Values from experiment

As measured, CdSe (P63mc, wurtzite) is found to have a band gap of 1.7 eV. Ta2O5 was studied experimentally, and its band gap equals 4.0 eV. ZnS (77 K) was studied experimentally, and its band gap equals 3.78 eV. BN (hexagonal, indirect, approximate) was studied experimentally, and its band gap equals 6.0 eV. Cs2Ag2SnS4 (orthorhombic) was studied experimentally, and its band gap equals 2.72 eV. As measured, C (indirect) is found to have a band gap of 5.47 eV. WO3 (experimental value) was studied experimentally, and its band gap equals 3.0 eV. As measured, WO3 (indirect) is found to have a band gap of 2.7 eV. As measured, I is found to have a band gap of 1.24 eV. PbTe was studied experimentally, and its band gap equals 0.19 eV. As measured, ZnS (F-43m, zincblende, direct, approximate) is found to have a band gap of 3.72 eV. Fe2O3 (R-3c, hematite, indirect, approximate) was studied experimentally, and its band gap equals 2.2 eV. As measured, GaN (P63mc, wurtzite, direct) is found to have a band gap of 3.5 eV. As measured, Ga0.496In0.504P (film, direct, spontaneously ordered along [111], PL peak energy, photoluminescence peak, 298 K) is found to have a band gap of 1.79 eV. As measured, Co2Ge3Te3 (n-type) is found to have a band gap of 0.77 eV. Bi2O3 (n-type electrode) was studied experimentally, and its band gap equals 2.8 eV. As measured, GaAs (low-temperature limit of experimental data, 0 K) is found to have a band gap of 1.52 eV. As measured, Ba3InPbTaO9 is found to have a band gap of 1.5 eV. Ga2Se3 (defect zincblende) was studied experimentally, and its band gap equals 1.9 eV. As measured, (In0.42Ga0.58)2O3 (film, PLD film) is found to have a band gap of 4.35 eV. SrS (Fm-3m, rock salt, indirect) was studied experimentally, and its band gap equals 4.4 eV. As measured, P (Cmce, black phosphorus, direct, bulk) is found to have a band gap of 0.31 eV. Al2O3 (ceramic, hR10, >99% purity) was studied experimentally, and its band gap equals 8.7 eV. As measured, AlAs (indirect, approximate, 298 K) is found to have a band gap of 2.16 eV.